Values from experiment

[measured] SiO2 (alpha quartz): elastic constant C12 = 6.99 GPa
[measured] U (α, 298 K): elastic constant C12 = 46.5 GPa
[measured] Al (fcc): elastic constant C12 = 60.7 GPa
[measured] Ho (P63/mmc, hcp, 300 K): elastic constant C12 = 24.8 GPa
[measured] Si (diamond cubic, p-type, 410 ohm cm, 298 K): elastic constant C12 = 63.9 GPa
[measured] Ru (P63/mmc, hcp, 300 K): elastic constant C12 = 188 GPa
[measured] Pd (adiabatic, 298 K): elastic constant C12 = 176 GPa
[measured] Se (hexagonal, 300 K): elastic constant C12 = 7.1 GPa
[measured] Ti (hexagonal): elastic constant C12 = 93 GPa
[measured] ZnS (F-43m, sphalerite, 298 K): elastic constant C12 = 65 GPa
[measured] Ta: elastic constant C12 = 158 GPa
[measured] Ca2.79Fe1.54Mg0.09Al0.59Si3O12 (garnet, 298 K): elastic constant C12 = 80.4 GPa